Measured properties

- KCl (Fm-3m, sodium chloride structure): Schottky defect formation energy (experimental) 244 kJ/mol